Y3Fe5O12 (garnet, cubic K1, 298 K) was studied experimentally, and its magnetic anisotropy constant equals -0.0006 MJ/m³.

Co17Yb2 (298 K) was studied experimentally, and its magnetic anisotropy constant equals -0.38 MJ/m³.

Y2Fe14B (tetragonal) was studied experimentally, and its magnetic anisotropy constant equals 1.1 MJ/m³.

Fe (cubic, K1, 298 K) was studied experimentally, and its magnetic anisotropy constant equals 0.044 MJ/m³.